Experimental results

| formula | work function [eV], experimental |
|---|---|
| TiO2 ((100) face, polished and annealed, (1x3) reconstructed) | 5.7 |
| Mo (polycrystal, from I- surface ionization slope, high temperature) | 4.3 |